Reported measurements

According to lab measurements, ZrC (Fm-3m, rock salt) has a resistivity of 68 μΩ cm.
In the laboratory, Pb (ideal, residual resistivity subtracted, 150 K) shows a resistivity of 10.2 μΩ cm.
In the laboratory, AuAl shows a resistivity of 12.4 μΩ cm.
In the laboratory, Cu (approximate conductivity, standard annealed, 293 K) shows a resistivity of 1.72 μΩ cm.
According to lab measurements, ZrC (cubic, 293 K) has a resistivity of 60 μΩ cm.
According to lab measurements, Au (electrical conductivity, DC, 298 K) has a resistivity of 2.19 μΩ cm.
According to lab measurements, U (α, along [001], 298 K) has a resistivity of 32 μΩ cm.
According to lab measurements, C6HNO3 (electrical conductivity, graphite intercalation compound, in the basal plane, 300 K) has a resistivity of 3.33 μΩ cm.